Experiments find that KI (300 K) has a linear thermal expansion coefficient of 41.2 10⁻⁶/K.
Experiments find that Sb (polycrystal, recommended, averaged from single-crystal data, 500 K) has a linear thermal expansion coefficient of 11.7 10⁻⁶/K.
Experiments find that SiC has a linear thermal expansion coefficient of 2.2 10⁻⁶/K.
Experiment gives Ni3Nb (973 K) a linear thermal expansion coefficient of 17 10⁻⁶/K.
Experiment gives CsBSi5O12 (powder, CAS zeolite type, orthorhombic, along a) a linear thermal expansion coefficient of 4 10⁻⁶/K.
Experiment gives ZrB2 (bulk) a linear thermal expansion coefficient of 7.5 10⁻⁶/K.
Experiments find that KH2PO4 (along c, 270 K) has a linear thermal expansion coefficient of 41.6 10⁻⁶/K.
Experiments find that Fe3C (along c, 86 to 303 K) has a linear thermal expansion coefficient of 11.3 10⁻⁶/K.